For PrSi, the bandgap is zero.

What is the bandgap of Pr? It has none, as it is a metal.